{"formula": "Ni3Sn4 (powder, Ni3Sn4 type)", "source": "experimental", "monoclinic angle β [°]": 104.16}
{"formula": "(NH4)2Co(SO4)2(H2O)6 (Tutton salt)", "source": "experimental", "monoclinic angle β [°]": 107.2}
{"formula": "Tm5S7", "source": "experimental", "monoclinic angle β [°]": 104.82}
{"formula": "Mg5(CO3)4(OH)2(H2O)4 (hydromagnesite, monoclinic, pseudo-orthorhombic)", "source": "experimental", "monoclinic angle β [°]": 90}
{"formula": "(PbS)1.14(NbS2)2 (monoclinic misfit layer, NbS2 sublattice)", "source": "experimental", "monoclinic angle β [°]": 96.12}
{"formula": "RbHSO4 (paraelectric, monoclinic, 298 K)", "source": "experimental", "monoclinic angle β [°]": 121}
{"formula": "CoBr2(H2O)6 (CoCl2·6H2O type, 298 K)", "source": "experimental", "monoclinic angle β [°]": 124.71}
{"formula": "Mg3Si4O10(OH)2 (talc)", "source": "experimental", "monoclinic angle β [°]": 100}
{"formula": "CaZrTi2O7 (zirconolite)", "source": "experimental", "monoclinic angle β [°]": 100.5}
{"formula": "KFe1.5Mg1.5AlSi3O10(OH)2 (powder, biotite)", "source": "experimental", "monoclinic angle β [°]": 99.91}
{"formula": "As2S3 (monoclinic)", "source": "experimental", "monoclinic angle β [°]": 90.7}
{"formula": "Na0.58Mn2O4(H2O)1.5 (powder, birnessite, subcell)", "source": "experimental", "monoclinic angle β [°]": 103.18}
{"formula": "Tl2TeO3 (β)", "source": "experimental", "monoclinic angle β [°]": 109.67}
{"formula": "Al13Co4 (τ2, primitive)", "source": "experimental", "monoclinic angle β [°]": 107.97}
{"formula": "As2PbS4 (monoclinic)", "source": "experimental", "monoclinic angle β [°]": 90}
{"formula": "KClO3 (77 K)", "source": "experimental", "monoclinic angle β [°]": 110.21}
{"formula": "KAl0.819B0.181Si3O8 (sanidine, bulk synthesis composition)", "source": "experimental", "monoclinic angle β [°]": 116.01}
{"formula": "Ni3Se4 (wilkmanite)", "source": "experimental", "monoclinic angle β [°]": 90.53}
{"formula": "(H3O)2Mg(UO2)2(SiO4)2(H2O)4 (sklodowskite)", "source": "experimental", "monoclinic angle β [°]": 105.9}
{"formula": "Na2CuFeF7 (monoclinic weberite variant)", "source": "experimental", "monoclinic angle β [°]": 109.36}
{"formula": "WSBr4", "source": "experimental", "monoclinic angle β [°]": 109.17}
{"formula": "S4N4HFeCl4", "source": "experimental", "monoclinic angle β [°]": 104.52}
{"formula": "K4(UO2)(CO3)3", "source": "experimental", "monoclinic angle β [°]": 95.12}
{"formula": "KBaB5O9", "source": "experimental", "monoclinic angle β [°]": 92.724}
{"formula": "NaNb6Cl12O2 (powder)", "source": "experimental", "monoclinic angle β [°]": 101.13}
{"formula": "Li4SiO4 (ceramic, biphasic sample with nominal 80 mol% Li2TiO3)", "source": "experimental", "monoclinic angle β [°]": 98.968}
{"formula": "SiO2 (low tridymite, monoclinic)", "source": "experimental", "monoclinic angle β [°]": 105.6}
{"formula": "Co(NH4)4(P3O9)2(H2O)4", "source": "experimental", "monoclinic angle β [°]": 95.67}
{"formula": "Cs2Th(SO4)3(H2O)2", "source": "experimental", "monoclinic angle β [°]": 90.88}
{"formula": "KPrSiS4 (monoclinic)", "source": "experimental", "monoclinic angle β [°]": 107.76}
{"formula": "La2(OH)4SO4(H2O)2 (powder)", "source": "experimental", "monoclinic angle β [°]": 90.454}
{"formula": "Fe2AsO4SO4(OH)(H2O)5 (sarmientite)", "source": "experimental", "monoclinic angle β [°]": 97.6}